{"formula": "AsCl3", "source": "experimental", "melting point [°C]": -16.3}
{"formula": "TiCu", "source": "experimental", "melting point [°C]": 982}
{"formula": "CS2", "source": "experimental", "melting point [°C]": -112.8}
{"formula": "Ti3O5 (β, incongruent)", "source": "experimental", "melting point [°C]": 1774}
{"formula": "NH4SCN", "source": "experimental", "melting point [°C]": 149.6}
{"formula": "ICl (β, metastable modification)", "source": "experimental", "melting point [°C]": 13.9}
{"formula": "Cs2TiCl4", "source": "experimental", "melting point [°C]": 747}
{"formula": "Sr4KLiNb10O30 (approximate)", "source": "experimental", "melting point [°C]": 1430}
{"formula": "SiO2", "source": "experimental", "melting point [°C]": 1715}
{"formula": "Ni5P2", "source": "experimental", "melting point [°C]": 1185}
{"formula": "Cu0.676Zn0.324", "source": "experimental", "melting point [°C]": 940}
{"formula": "TiCl2", "source": "experimental", "melting point [°C]": 1035}
{"formula": "PuCl3", "source": "experimental", "melting point [°C]": 765}
{"formula": "W2B5 (melts with decomposition)", "source": "experimental", "melting point [°C]": 2370}
{"formula": "TlZn2Cl5", "source": "experimental", "melting point [°C]": 226}
{"formula": "Sb2Te3 (R-3m)", "source": "experimental", "melting point [°C]": 618.5}